Laboratory data

Experiments find that SiO2 (Fd-3m, high (β) cristobalite, high-temperature polymorph) has a density of 2.2 g/cm³.
Experiment gives KCa4Si8O20(OH)(H2O)8 (P4/mnc, hydroxyapophyllite) a density of 2.4 g/cm³.
Experiments find that CuCo2S4 (carrollite) has a density of 4.8 g/cm³.
Experiments find that Cu26Ge4Fe4S32 (P-43n, germanite) has a density of 4.5 g/cm³.
Experiments find that CaMnSi2O6 (johannsenite) has a density of 3.5 g/cm³.
Experiment gives SiO2 (α-tridymite (high, hexagonal), at the transition temperature) a density of 2.2 g/cm³.
Experiment gives NH4MnCl3 (Pm-3m, cubic perovskite, 298 K) a density of 2.3 g/cm³.
Experiments find that CaMgSi2O6 (diopside, X-ray density, 298 K) has a density of 3.3 g/cm³.
Experiments find that PbSiO3 (monoclinic, 293 K) has a density of 6.5 g/cm³.
Experiments find that Fe3O4 (magnetite, spinel, 298 K) has a density of 5.2 g/cm³.
Experiments find that V2Zr has a density of 6.4 g/cm³.
Experiments find that KNbO3 (orthorhombic) has a density of 4.6 g/cm³.
Experiments find that (NH4NO3)2(NH4)2SO4 has a density of 1.7 g/cm³.
Experiment gives NaNO3 (soda niter, trigonal) a density of 2.3 g/cm³.
Experiments find that NiSb (P63/mmc, breithauptite) has a density of 8.2 g/cm³.
Experiments find that Sb2Se3 has a density of 5.8 g/cm³.